Reported measurements

formula	hole mass (experimental) [m_e]
ZnGeAs2 (I-42d, chalcopyrite)	0.4
CdTe (F-43m, sphalerite, along [111], heavy holes)	0.84
Te (density-of-states)	0.19
GaP (weighted average)	0.6
Pb0.94Mn0.06Se (1.9e+19 carriers per cm³, conductivity mass, p-type, approximate, 77 K)	0.15
C9.3AlCl3.3 (stage 1 graphite intercalation compound, cyclotron mass at Fermi level, in the basal plane)	0.056
ZnSe (F-43m, zincblende, heavy holes)	0.8
GaSb (classical mass from Luttinger parameters, light holes)	0.046
CuGaS2 (I-42d, chalcopyrite)	0.69
Ge (magnetic field parallel to [111], heavy holes, 4 K)	0.38
SiC (6H, along c)	1.9
InAs (band curvature mass, heavy holes, 298 K)	0.41